Laboratory data

As measured, Tl2Ba2CuO6 (Tl2201, tetragonal, onset) is found to have a superconducting temperature of 90 K.
As measured, Ag7FO8 is found to have a superconducting temperature of 0.3 K.